Reported measurements

[measured] PbTe (Fm-3m, 8e+18 carriers per cm³, NaCl type, susceptibility mass, p-type, Drude fit, 77 K): hole mass = 0.102 m_e